Values from experiment

[measured] As2S3 (amorphous, at 1150 nm, 298 K): refractive index = 2.46
[measured] Na3AlF6 (at 589 nm, cryolite, α, least principal value): refractive index = 1.3385
[measured] Na3AlF6 (film, cryolite, visible region): refractive index = 1.4
[measured] Mg5(OH)2(H2O)4Si8O20(H2O)4 (C2/m, at 589 nm, palygorskite, least principal value): refractive index = 1.52
[measured] Al2O3 (sapphire, approximate, visible light): refractive index = 1.77
[measured] CaHAsO4(H2O)2 (at 589 nm, pharmacolite, monoclinic): refractive index = 1.589
[measured] MgSiF6(H2O)6 (at 589 nm, along c, 298 K): refractive index = 1.3602
[measured] LiAlSi2O6 (at 589 nm, spodumene, least principal value): refractive index = 1.663
[measured] MgSO4(H2O)3 (Pbca, at 589 nm, greatest principal value): refractive index = 1.498
[measured] SiO2 (amorphous, before irradiation): refractive index = 1.46
[measured] HNa2PO4(H2O)8 (at 589 nm, least principal value): refractive index = 1.443
[measured] Cu2(OH)3Cl (R-3m, at 589 nm, paratacamite, along c): refractive index = 1.848
[measured] Na2Th(SO4)3(H2O)6 (higher of two listed indices): refractive index = 1.582
[measured] Mg5(SiO4)2F2 (at 589 nm, chondrodite, greatest principal value): refractive index = 1.634
[measured] ZnO (P63mc, wurtzite, one of two principal indices, 300 K): refractive index = 2.008
[measured] Co(NO3)2(H2O)6 (at 589 nm): refractive index = 1.55